When USbS (P4/nmm, ZrSiS type) is measured, the unit cell is a = 3.94 Å, c = 8.53 Å.

When UGa5Pt (P4/mmm, HoGa5Co type) is measured, the unit cell is a = 4.34 Å, c = 6.81 Å.

Researchers measured Ca5.15Sr4.85(PO4)6Cl2 (P63/m, apatite) and found that its unit cell is a = 9.74 Å, c = 7.02 Å.

When TmGaZn2O5 (P63/mmc, (1,2)-type) is measured, the unit cell is a = 3.39 Å, c = 21.93 Å.

When BaS3 (orthorhombic) is measured, the unit cell is a = 8.34 Å, b = 9.66 Å, c = 4.83 Å.

When OsAs2 (marcasite) is measured, the unit cell is a = 5.41 Å, b = 6.19 Å, c = 3.01 Å.

When AgPbSb3S6 (andorite VI (senandorite), orthorhombic) is measured, the unit cell is a = 13.01 Å.

When Ca3La3(BO3)5 (P63mc) is measured, the unit cell is a = 10.53 Å, c = 6.4 Å.

Researchers measured TaC0.50 (α-Ta2C, hexagonal C6 type) and found that its unit cell is a = 3.1 Å, c = 4.94 Å.

Researchers measured VN (Fm-3m, NaCl type) and found that its unit cell is a = 4.14 Å.

Researchers measured Cu2Pb(TeO3)2Cl2 (polycrystal, monoclinic) and found that its unit cell is a = 7.24 Å, b = 7.27 Å, c = 8.28 Å.

Researchers measured Na2SO4 (orthorhombic) and found that its unit cell is a = 5.86 Å, b = 12.31 Å, c = 9.77 Å.

When HfNbTaTiZr (Im-3m, bcc) is measured, the unit cell is a = 3.4 Å.

Researchers measured InSb (polycrystal, β-Sn, metastable high-pressure phase quenched to 1 atm, temperature approximate, 77 K) and found that its unit cell is a = 5.86 Å, c = 3.2 Å.

Researchers measured AgInGeSe4 (orthorhombic) and found that its unit cell is a = 16.21 Å.

Researchers measured Tm3Cu4Sn4 (powder, monoclinic, C12/m1 cell setting, 295 K) and found that its unit cell is a = 15.99 Å, b = 4.39 Å, c = 6.89 Å.

When CsGe (cubic) is measured, the unit cell is a = 13.67 Å.

When Na2S (cF12) is measured, the unit cell is a = 6.53 Å.

Researchers measured NdBa2Cu3O6.85 (powder, orthorhombic) and found that its unit cell is a = 3.87 Å, c = 11.75 Å.

When CuRh2S4 (Fd-3m, cuprorhodisite) is measured, the unit cell is a = 9.88 Å.

When SmBa2Cu3O7 (123, O7-delta) is measured, the unit cell is c = 11.72 Å.

Researchers measured LaBi (rock-salt) and found that its unit cell is a = 6.58 Å.

When NdB66 (Fm-3c, YB66 type, metal-rich sample) is measured, the unit cell is a = 23.51 Å.

Researchers measured CoGa0.5Rh1.5O4 (Fd-3m, spinel, quenched from 1273 K) and found that its unit cell is a = 8.47 Å.

Researchers measured Rb2FeF4 (tetragonal) and found that its unit cell is c = 13.38 Å.

Researchers measured Ni59.4P4.7Sn35.9 (P63/mmc, Ni3Sn2 HT, InNi2 type, composition by EDX/WDS, annealed at 850 C) and found that its unit cell is a = 4.04 Å, c = 5.17 Å.

When UO3 (α) is measured, the unit cell is a = 3.97 Å, c = 4.17 Å.

Researchers measured CuGaS2 (I-42d, chalcopyrite, 300 K) and found that its unit cell is a = 5.35 Å.

Researchers measured Bi9PbCrTi7O30 and found that its unit cell is a = 5.42 Å, b = 5.43 Å, c = 41.04 Å.

Researchers measured CaRb2P2O7 and found that its unit cell is a = 10.01 Å, b = 5.78 Å, c = 13.07 Å.

When LiV2O4 (spinel) is measured, the unit cell is a = 8.22 Å.

Researchers measured Fe3P (I-4, Fe3P type) and found that its unit cell is a = 9.11 Å, c = 4.46 Å.